compound & method & diffusion coefficient [cm²/s] \\
\hline
Cu2O (for Cu, 1273 K) & experiment & 3.2e-08 \\
Cu0.9025Zn0.0975 (interdiffusion, 10 wt% Zn, for Zn, 1023 K) & experiment & 5.5e-10 \\
La0.9MnO3 (ceramic, tracer, bulk lattice component, for O, 1170 K) & experiment & 2e-13 \\
ZnS (for Cd, 1373 K) & experiment & 1e-10 \\
Fe (from pure Sn, for Sn, 1373 K) & experiment & 7.6e-09 \\
GaN (Mg+N implanted, 1000 C pre-anneal then gyrotron, 100 nm below Matano plane, for Mg, 1693 K) & experiment & 3.4e-13 \\
CdSe (interdiffusion, metal saturated, extrapolated to pure compound, for Te, 723 K) & experiment & 2e-17 \\
Fe (γ, for H, 1223 K) & experiment & 0.00018 \\